Measured properties

TiO2 (film, at 600 nm, substrate at 250 C) by measurement -> refractive index 2.32
Ca2SiO4 (at 589 nm, I, monoclinic, greatest principal value) by measurement -> refractive index 1.735